Reported measurements

composition, source, unit cell
"SnO (P4/nmm, litharge type (B10))", measured, a = 3.796 Å
"Nb3.68Ge (Pm-3n, film, A15, CVD film)", measured, a = 5.164 Å
"Eu9.33(SiO4)6O2 (P63/m, powder, apatite)", measured, "a = 9.472 Å, c = 6.905 Å"
"CdO (Fm-3m, rock salt)", measured, a = 4.72 Å
Na3HfF7 (body-centred tetragonal), measured, "a = 5.31 Å, c = 10.5 Å"
Ce0.94Gd0.024Sc3.027(BO3)4 (composition refined in R32; space group listed as P321), measured, "a = 9.778 Å, c = 7.944 Å"
PbAl3(PO4)2(OH)5(H2O) (plumbogummite), measured, a = 7.039 Å
"YMnO3 (P63cm, hexagonal)", measured, c = 11.37 Å
"NH4Cl (Fm-3m, rock salt, above 457 K)", measured, a = 6.54 Å
"Cu (polycrystal, as-annealed)", measured, a = 3.618 Å
"La2O3 (Ia-3, cubic)", measured, a = 11.36 Å
Nb0.753Ga0.247 (annealed 2 hours at 800 C), measured, a = 5.173 Å
"Re0.83Ti0.17 (I-43m, A12 (α-Mn type))", measured, a = 9.587 Å
"ErLa2S4 (I-43d, Th3P4 type)", measured, a = 8.69 Å
"PdBe12 (I4/mmm, ThMn12 type)", measured, "a = 7.271 Å, c = 4.251 Å"
"Y1.9Ce0.1Mo3O12 (powder, orthorhombic, nominal Ce content, 413 K)", measured, "a = 10.354 Å, b = 10.37 Å, c = 10.602 Å"
BaTi2O5 (polycrystal), measured, "a = 16.895 Å, b = 3.934 Å, c = 9.411 Å"
"Al(UO2)3O(PO4)2(OH)(H2O)7 (upalite, monoclinic)", measured, "a = 13.704 Å, b = 16.82 Å, c = 9.332 Å"
"Mg(NH3)6Br2 (Fm-3m, K2PtCl6 type (J1_1))", measured, a = 10.49 Å
"Bi (powder, 99.995% Bi filings, 293 K)", measured, c = 11.86 Å
Li2ZrF6 (P-31m), measured, "a = 4.97 Å, c = 4.66 Å"
Cu2O, measured, a = 4.263 Å
"Ti3O5 (high-temperature monoclinic, somewhat above 120 C)", measured, "a = 9.82 Å, b = 3.78 Å, c = 9.97 Å"
Al2Si4O10(OH)2 (pyrophyllite 2M), measured, "a = 5.172 Å, b = 8.958 Å, c = 18.67 Å"